- Ba2Ge2Se5 (orthorhombic, calculated from X-ray cell): density (lab-measured) 5.113 g/cm³
- Al2O3 (polycrystal, α, commercial fibre, 99 wt% Al2O3): density (lab-measured) 3.95 g/cm³
- Tm (298 K): density (lab-measured) 9.33 g/cm³
- Na2SeO4 (Fddd, orthorhombic): density (lab-measured) 3.213 g/cm³